Reported measurements

| composition | superconducting temperature [K], measured |
|---|---|
| Pb2Sr2Eu0.9Ca0.1Cu3O8 (powder, onset of diamagnetism) | 47 |
| La0.75Y0.25 (La type, hexagonal) | 2.5 |